By experiment, one obtains for Ho (fit over 133-300 K) a Curie-Weiss temperature of 87 K. Measurements on TbCrO3 (Pnma, Cr sublattice) yield a Curie-Weiss temperature of -110 K.